Reported measurements

[measured] LaTaON2 (powder, perovskite, diffuse reflectance onset, 298 K): optical gap = 2.0 eV
[measured] ZnO: optical gap = 3.2 eV
[measured] Ti0.995Ta0.005O1.987N0.013 (I41/amd, film, anatase, sputtered): optical gap = 3.2 eV
[measured] CeO2: optical gap = 3.2 eV
[measured] ZnO (film, direct, E parallel to c, strained A-plane layer on sapphire grown at 450 C, polarized optical absorption, along c): optical gap = 3.3 eV
[measured] TiO2 (P42/mnm, rutile, optical, along c, 1.6 K): optical gap = 3.0 eV
[measured] Si0.203Ge0.797 (amorphous, film, hydrogenated (a-SiGe:H), Tauc gap, Ge fraction from XPS, Tauc plot): optical gap = 1.4 eV
[measured] GaP0.53Sb0.47 (absorption spectra): optical gap = 1.1 eV
[measured] ZnO (film, direct, sol-gel film calcined at 450 C, UV-Vis transmittance, 298 K): optical gap = 3.3 eV
[measured] Ge0.07GaN (P63mc, film, 2.1e+17 carriers per cm³, wurtzite, direct, n-type, sputtered at 200 C, N-deficient, UV-Vis Tauc plot, 298 K): optical gap = 3.1 eV
[measured] ZnO (P63mc, film, wurtzite, direct, as-grown chemical bath film, Tauc): optical gap = 3.2 eV
[measured] CuScO2 (film, delafossite): optical gap = 3.3 eV
[measured] BaF2: optical gap = 10.5 eV
[measured] SnS (film, polycrystalline evaporated film, S-deficient, Sn:S 1:0.84, diffuse reflectance UV-Vis): optical gap = 1.4 eV
[measured] ZnS (film, 2 um thick MOCVD film, mainly cubic 3C with minor hexagonal 2H, optical absorption edge): optical gap = 3.6 eV
[measured] Ga2O3 (β, optical transmission): optical gap = 4.7 eV
[measured] ZnO (P63mc, film, wurtzite, doped with 1% Ni, annealed at 500 C, UV-Vis transmittance): optical gap = 3.2 eV
[measured] SrBi2O6 (diffuse reflectance): optical gap = 2.0 eV
[measured] CdSe (film, electrodeposited, photocurrent spectroscopy): optical gap = 1.8 eV
[measured] InSb (approximate one-photon absorption edge, 77 K): optical gap = 0.2 eV
[measured] C60 (fullerite, optical absorption cut-off): optical gap = 1.8 eV
[measured] Zn0.5Mg0.5Ga2O4 (Fd-3m, spinel, pseudo-direct, optical absorption): optical gap = 4.8 eV
[measured] GaN (film, direct, about, 150 nm sputtered film, optical transmittance): optical gap = 3.3 eV
[measured] Zn0.78Mg0.22O (film, 149 nm thick film, Tauc plot): optical gap = 3.6 eV